Measured properties

Cu0.854Zn0.146 (polycrystal, 293 K) was studied experimentally, and its resistivity equals 4.5 μΩ cm.
Cu0.046Ni0.954 (5 wt% Cu, 273 K) was studied experimentally, and its resistivity equals 11 μΩ cm.
Zn (wire, 273 K) was studied experimentally, and its resistivity equals 5.8 μΩ cm.
As measured, MoSi2 (film, tetragonal, co-sputtered, annealed 900 C, 200 nm thick, stacking faults 5e5 per cm, 298 K) is found to have a resistivity of 57 μΩ cm.
Ir (Fm-3m, fcc, 273 K) was studied experimentally, and its resistivity equals 4.7 μΩ cm.
Re (ideal, residual resistivity subtracted, 160 K) was studied experimentally, and its resistivity equals 8.4 μΩ cm.
As measured, Li (298 K) is found to have a resistivity of 9 μΩ cm.
Al65Cu20Ru15 (icosahedral quasicrystal, 300 K) was studied experimentally, and its resistivity equals 10000 μΩ cm.
As measured, U (polycrystal, α, 99.86% pure, rolled strip annealed at 800 °C then 8 h at 600 °C, 293 K) is found to have a resistivity of 30 μΩ cm.
As measured, Y is found to have a resistivity of 60 μΩ cm.
Rb (conductivity, 298 K) was studied experimentally, and its resistivity equals 12 μΩ cm.
As measured, Fe0.311Ni0.689 (293 K) is found to have a resistivity of 17 μΩ cm.